[experimental] Ti (P63/mmc, hcp): elastic constant C11 = 162 GPa
[experimental] BN (cubic, 298 K): elastic constant C11 = 820 GPa
[experimental] HoB6 (200 K): elastic constant C11 = 470 GPa
[experimental] ZnSe (F-43m, zinc blende): elastic constant C11 = 90 GPa
[experimental] HgIn2Te4 (I-42m, defect stannite, 77 K or room temperature): elastic constant C11 = 43 GPa
[experimental] Cr (bcc): elastic constant C11 = 350 GPa
[experimental] GaSb (adiabatic, 298 K): elastic constant C11 = 88 GPa
[experimental] GaSb (298 K): elastic constant C11 = 88 GPa
[experimental] MgSO4(H2O)7 (orthorhombic, 298 K): elastic constant C11 = 32 GPa
[experimental] Te (295 K): elastic constant C11 = 33 GPa
[experimental] CaF2 (293 K): elastic constant C11 = 171 GPa
[experimental] Co2SiO4 (olivine, 298 K): elastic constant C11 = 308 GPa